Reported measurements

MgAl2O4 (polycrystal, cubic, polycrystal average from single-crystal data, 293 K) by measurement -> bulk modulus 195 GPa
Lu2SiO5 by measurement -> bulk modulus 135 GPa